Ta (bcc, high-temperature Arrhenius regime, above room-temperature bend, for H) was studied experimentally, and its diffusion prefactor D0 equals 0.00044 cm²/s.
ZnSe (for Se, 1133 to 1293 K) was studied experimentally, and its diffusion prefactor D0 equals 13 cm²/s.
As measured, Ca (for Fe, 773 to 1073 K) is found to have a diffusion prefactor D0 of 0.0027 cm²/s.
ZnSe (for Ag, 673 to 1073 K) was studied experimentally, and its diffusion prefactor D0 equals 0.022 cm²/s.
Si (singly negative vacancy component, for Sb) was studied experimentally, and its diffusion prefactor D0 equals 13 cm²/s.
As measured, Fe (α, bcc, for C, 223 to 473 K) is found to have a diffusion prefactor D0 of 0.004 cm²/s.
As measured, Ti (beta, first of two exponential terms, for Ni, 1203 to 1923 K) is found to have a diffusion prefactor D0 of 0.0092 cm²/s.
Re (chemical diffusion, dilute solute, for C, 1503 to 2003 K) was studied experimentally, and its diffusion prefactor D0 equals 0.1 cm²/s.